Laboratory data

compound, source, bulk modulus [GPa]
"ThSb (8-coordinate, high-pressure phase)", measured, 99
"Fe2O3 (R-3c, corundum type, from data below 3 GPa, K' fixed at 4, 300 K)", measured, 231
Pt (298 K), measured, 260
"V (cubic, from single-crystal elastic constants, 300 K)", measured, 156
"Mg2SiO4 (Pnma, forsterite)", measured, 130
"Fe (ε (hcp), high-pressure phase, extrapolated to zero pressure)", measured, 165
"InSb (adiabatic, 298 K)", measured, 47
"Nb (Im-3m, polycrystal, bcc, 298 K)", measured, 170
Na3As (β), measured, 35
Ti (1273 K), measured, 88
Cr2GeC (MAX 211), measured, 182
"KF (Fm-3m, rock salt, isothermal, from single-crystal constants, 298 K)", measured, 30
"SnO2 (P42/mnm, cassiterite, isothermal, K' assumed 7)", measured, 218
"TbMnO3 (orthorhombic, Birch-Murnaghan fit to compression data, 298 K)", measured, 188
"ZnO (P63mc, wurtzite, average computed from measured stiffnesses)", measured, 144
CdS, measured, 62